Values from experiment

[measured] GaN (P63mc, wurtzite, maximum (intrinsic or purest) value, 300 K): hole mobility = 30 cm²/(V s)
[measured] Sb2Te3 (300 K): hole mobility = 270 cm²/(V s)
[measured] PbS (Fm-3m, rock salt, intrinsic, 300 K): hole mobility = 700 cm²/(V s)
[measured] Hg0.7Cd0.3Te (film, 1e+16 carriers per cm³, p-type, P-doped, 500 C preanneal and 200 C Hg-saturated anneal, Hall, 77 K): hole mobility = 111 cm²/(V s)
[measured] Cr (Hall, 298 K): hole mobility = 29.1 cm²/(V s)
[measured] Cu2O (approximate average value, 170 K): hole mobility = 200 cm²/(V s)
[measured] GaAs (highest reported, 300 K): hole mobility = 400 cm²/(V s)
[measured] GaP (F-43m, 1e+19 carriers per cm³, zincblende, approximate, doping about 1e19 cm-3, 300 K): hole mobility = 30 cm²/(V s)